Laboratory data

composition, source, monoclinic angle β [°]
(NH4)2.46Cs0.54Ga2(PO4)3 (monoclinic), lab-measured, 111.41
"Ca2SiO4 (β (monoclinic), stabilised with 0.25% Cr2O3)", lab-measured, 94.6
Ca2V(PO4)(HPO4)2(H2O), lab-measured, 113.52
NH4Nd(SO4)2(H2O)4, lab-measured, 97.06